Laboratory data

Si (n-type, back-sputtered surface, with PtSi, 300 K) | measured | Schottky barrier for electrons 0.86 eV
GaAs (n-type, with Pd) | measured | Schottky barrier for electrons 0.81 eV
GaAs (n-type, NH4OH:H2O2:H2O etched (residual oxide 8-10 A), as-deposited contact, with Ag) | measured | Schottky barrier for electrons 0.9 eV
AlAs ((100) face, n-type, MBE-grown As-rich (1x1) starting surface, with Al) | measured | Schottky barrier for electrons 0.99 eV
InP (vacuum cleaved, with Au, 77 K) | measured | Schottky barrier for electrons 0.56 eV
InP ((100) face, in situ cleaned, n-type, with Ag) | measured | Schottky barrier for electrons 0.65 eV
Y2O3 (film, passive or anodic film on its parent metal, in electrolyte, with Y) | measured | Schottky barrier for electrons 2.1 eV
GaAs (with Ta, 300 K) | measured | Schottky barrier for electrons 0.85 eV
GaP (n-type, extrapolated to 0 K, with Au) | measured | Schottky barrier for electrons 1.2 eV
SiC (P63mc, 4H, mean barrier, approximate, unannealed, with Ni, 40 to 300 K) | measured | Schottky barrier for electrons 1.6 eV
SiC (P63mc, film, 2.5e+19 carriers per cm³, 6H, n-type (N-doped), Si face, carriers = Nd-Na, with Au) | measured | Schottky barrier for electrons 1.1 eV
HfO2 (film, thick HfO2 on thin SiO2, zero-field extrapolation, with TiN) | measured | Schottky barrier for electrons 2.5 eV
In0.1Ga0.9N (film, 6e+17 carriers per cm³, n-type, Ir/Au bilayer contact, annealed at 300 C, with Ir) | measured | Schottky barrier for electrons 1 eV
Si (n-type, with Ag) | measured | Schottky barrier for electrons 0.83 eV
Si (n-type Si, contact is silicide formed by reaction of the metal, with Zr) | measured | Schottky barrier for electrons 0.55 eV
SiC (P63mc, 6H, n-type, C-face, with Mg) | measured | Schottky barrier for electrons 0.33 eV
Si ((111) face, n-type, with IrSi3) | measured | Schottky barrier for electrons 0.98 eV
Si (n-type Si, with MnSi2) | measured | Schottky barrier for electrons 0.72 eV
Si (n-type, approximate, with W, 300 K) | measured | Schottky barrier for electrons 0.67 eV
ZnO ((000-1) face, O-polar, ideality factor 1.66, with Ir) | measured | Schottky barrier for electrons 0.54 eV
Ga2O3 (C2/m, (-201) face, β, Pt/Au contact on bulk substrate, ideality factor 1.28, with Pt, 298 K) | measured | Schottky barrier for electrons 1 eV
Si (n-type Si, with GdSi2) | measured | Schottky barrier for electrons 0.39 eV
ZnO ((000-1) face, low defect density, remote oxygen plasma cleaned, ideality factor 1.3, with Au) | measured | Schottky barrier for electrons 0.77 eV
Si ((111) face, type A epitaxial interface (silicide aligned with Si lattice), with NiSi2) | measured | Schottky barrier for electrons 0.62 eV
GaAs (n-type epitaxial layer, with Pt) | measured | Schottky barrier for electrons 0.94 eV
GaP (n-type, with Ag, 300 K) | measured | Schottky barrier for electrons 1.2 eV
Si ((100) face, n-type, with Pd2Si) | measured | Schottky barrier for electrons 0.72 eV
GaAs (approximate, contact annealed at 250 C, interdiffused, with Al) | measured | Schottky barrier for electrons 0.9 eV
ZnO ((000-1) face, chemically cleaned, air exposed, highest value; ideality factor 1.06, with Ag) | measured | Schottky barrier for electrons 0.99 eV
AlSb (n-type, with Au) | measured | Schottky barrier for electrons 1.1 eV
ZnO ((0001) face, chemically cleaned, air-exposed, with Ag) | measured | Schottky barrier for electrons 0.8 eV
GaAs (with Mg) | measured | Schottky barrier for electrons 0.62 eV